Task: give the experimental result for Si (for Fe, 1473 K).
Answer: solid solubility 2e+16 per cm³